Measured properties

Experiments find that C (at 500 nm, diamond) has a refractive index of 2.4.

Experiment gives Al2SiO5 (P-1, at 589 nm, kyanite, 0.003 Fe per formula unit, middle principal value) a refractive index of 1.7.

Experiment gives MgO (at 6000 nm) a refractive index of 1.6.

Experiments find that Na2HPO3(H2O)5 (at 589 nm, orthorhombic, middle principal value) has a refractive index of 1.4.

Experiment gives NaPO3 (at 589 nm, insoluble form, single index listed) a refractive index of 1.5.

Experiment gives LaF3 (at 325 nm, in the basal plane, 300 K) a refractive index of 1.6.

Experiment gives CuInS2 (I-42d, at 10000 nm, roquesite, in the basal plane) a refractive index of 2.5.

Experiment gives PbF2 (film, at 404.5 nm) a refractive index of 1.8.

Experiment gives ZnBr2 (at 589 nm, middle principal value) a refractive index of 1.8.

Experiment gives Na0.2Ca0.8Al1.8Si2.2O8 (at 589 nm, plagioclase (bytownite), middle principal value) a refractive index of 1.6.

Experiment gives K2Mg5Si12O30 (at 589 nm, hexagonal, along c) a refractive index of 1.6.

Experiments find that SiO2 (amorphous, film, thermal oxide grown at 900 C on Si(111)) has a refractive index of 1.5.

Experiments find that LuAlO3 (perovskite, Ce-doped) has a refractive index of 1.9.

Experiments find that AgGaSe2 (I-42d, at 10000 nm, in the basal plane) has a refractive index of 2.6.

Experiments find that LiIO3 (at 946 nm, in the basal plane) has a refractive index of 1.9.

Experiments find that Al2SiO5 (at 589 nm, kyanite, middle principal value) has a refractive index of 1.7.